Bandgap
- CdSb: 0.45 eV
- LaRu4Sb12: 0 eV
- U3Ni3Sb4: 0.27 eV
- Ba4SiSb2Se11: 1.43 eV